What is the forbidden gap of Ag2MnSnS4? It is approximately 2.0 eV.

For SnSe2, E_g = 1.0 eV.

Ce3Sn is metallic, so its forbidden gap is 0 eV.

The forbidden gap of SnTa3 is 0 eV, as it is metallic.